compound & method & Young's modulus [GPa] \\
\hline
Cu0.706Zn0.294 (polycrystal, fcc, 70 wt% Cu, 30 wt% Zn, cold-rolled) & experiment & 110 \\
CaCO3 (R-3c, calcite, along c) & experiment & 57.24 \\
SiC (ceramic, commercial armor ceramic, density 3.13 g/cm3) & experiment & 410 \\
Si3N4 (whisker, along whisker axis) & experiment & 385 \\
V (293 K) & experiment & 128 \\
Se (hexagonal, isotropic average from single-crystal elastic constants) & experiment & 23.4 \\
Fe (α, bulk) & experiment & 208.2 \\
Si3N4 (reinforcement filament or whisker) & experiment & 379 \\